Experimental results

- K2S (cubic, 298 K): density (experimental) 1.74 g/cm³